{"formula": "Mg0.93Fe0.07CaSiO4 (Pnma, olivine, mean Si-O distance, for Si-O, 297 K)", "source": "experimental", "bond length [Å]": 1.637}
{"formula": "CaFe2(OH)(PO4)2 (Pbam, melonjosephite, mean distance, for Fe-O)", "source": "experimental", "bond length [Å]": 2.07}
{"formula": "CoSO4 (Pnma, CuSO4 type, shortest metal-oxygen distance in octahedron, for Co-O)", "source": "experimental", "bond length [Å]": 1.93}
{"formula": "C (P63/mmc, graphite, for C-C, in the basal plane)", "source": "experimental", "bond length [Å]": 1.415}
{"formula": "BaTe (Fm-3m, NaCl type (B1), for Ba-Te)", "source": "experimental", "bond length [Å]": 3.5}
{"formula": "TiO2 (α-PbO2 type, shorter of two distances, 4 bonds, for Ti-O)", "source": "experimental", "bond length [Å]": 1.91}
{"formula": "Mg(PO2Cl2)2(POCl3)2 (in PO2Cl2 group, one of two inequivalent bonds, for P-Cl)", "source": "experimental", "bond length [Å]": 2.005}
{"formula": "Ni2SiO4 (Fd-3m, γ (spinel), average metal-oxygen distance, for Ni-O)", "source": "experimental", "bond length [Å]": 2.061}
{"formula": "Si3N4 (α, for Si-N)", "source": "experimental", "bond length [Å]": 1.738}
{"formula": "ZnTe (F-43m, zincblende, from the lattice constant, for Zn-Te)", "source": "experimental", "bond length [Å]": 2.6425}
{"formula": "MgPt(CN)4(H2O)7 (metal-metal distance along chain, for Pt-Pt)", "source": "experimental", "bond length [Å]": 3.155}
{"formula": "BN (F-43m, zincblende, for B-N)", "source": "experimental", "bond length [Å]": 1.57}
{"formula": "YVO4 (I41/amd, zircon, shorter of two R-O distances, for Y-O)", "source": "experimental", "bond length [Å]": 2.291}
{"formula": "GdSb (Fm-3m, NaCl type (B1), for Gd-Sb)", "source": "experimental", "bond length [Å]": 3.11}
{"formula": "Pb0.45Ca0.55Fe0.5Ta0.5O3 (ceramic, perovskite, mean over mixed Fe/Ta B site, for B-O)", "source": "experimental", "bond length [Å]": 1.97}
{"formula": "Gd3I3Si (I4132, for Gd-Si)", "source": "experimental", "bond length [Å]": 2.814}